Laboratory data

formula & method & unit cell \\
\hline
YbB66 (cubic) & experiment & a = 23.3 Å \\
CdIn2Se4 (4T) & experiment & a = 5.806 Å, c = 23.252 Å \\
Cu3As (I-43d, domeykite) & experiment & a = 9.62 Å \\
Na(NH3)2.3C26.9 (stage 2 intercalation compound, c-axis layer repeat distance) & experiment & c = 9.95 Å \\
ThB6 (cubic) & experiment & a = 4.113 Å \\
Y0.95Ni2 (F-43m, powder, superstructure of C15 type) & experiment & a = 14.35 Å \\
Mg3P2 (Ia-3, D5_3 (bixbyite type)) & experiment & a = 12.04 Å \\
Ni13P3Sn8 (powder, T4, triclinic Ni13P3Sn8 type) & experiment & a = 6.479 Å \\
CaMnAl4(SiO3OH)(PO4)3(OH)4 (attakolite) & experiment & a = 17.188 Å, b = 11.477 Å, c = 7.322 Å \\
K0.89Na0.06Rb0.05Al1.3Li1.7Al0.6Si3.4O10(OH)0.5F1.5 (polylithionite 1M) & experiment & a = 5.2 Å, b = 9.01 Å, c = 10.09 Å \\
Se (red α, monoclinic) & experiment & a = 9.054 Å, b = 9.083 Å \\
N2O3 (I4122, tetragonal) & experiment & a = 16.4 Å, c = 8.86 Å \\